Measured properties

Q: What electron–phonon coupling constant has been measured for Sn (crystalline)?
A: 0.72.

Q: What electron–phonon coupling constant has been measured for Tc (from Tc with mu* = 0.13, McMillan)?
A: 0.78.

Q: What electron–phonon coupling constant has been measured for Mo0.240Re0.204Ru0.299Pd0.117Pt0.140 (P63/mmc, hcp)?
A: 0.49.

Task: give the experimental result for Ag (empirical, from tunnelling, Tc and specific heat).
Answer: electron–phonon coupling constant 0.1

Q: What electron–phonon coupling constant has been measured for V3Si?
A: 0.9.

Q: What electron–phonon coupling constant has been measured for Be (from Tc and Debye temperature, mu* = 0.1, McMillan)?
A: 0.23.

Task: give the experimental result for La0.65Al0.35 (amorphous, from thermopower enhancement, melt-spun).
Answer: electron–phonon coupling constant 0.77

Q: What electron–phonon coupling constant has been measured for NbC0.83 (Nb6C5 superstructure, ordered, McMillan)?
A: 0.69.

Q: What electron–phonon coupling constant has been measured for Mo0.5Re0.5 (bcc, from Tc and Debye temperature, mu* = 0.13 assumed, McMillan)?
A: 0.85.

Q: What electron–phonon coupling constant has been measured for Cr (film, from relaxation rate using literature mean-square phonon frequency, 298 K)?
A: 0.13.

Task: give the experimental result for In (face-centered tetragonal, tunnelling).
Answer: electron–phonon coupling constant 0.834

Task: give the experimental result for Nb0.753Ge0.247 (Pm-3n, film, A15, tunnelling).
Answer: electron–phonon coupling constant 1.83